According to lab measurements, ICl has a heat of fusion of 11 kJ/mol.
According to lab measurements, Hf has a heat of fusion of 25.9 kJ/mol.
According to lab measurements, InS has a heat of fusion of 36 kJ/mol.
According to lab measurements, LaF3 (hexagonal) has a heat of fusion of 50.2 kJ/mol.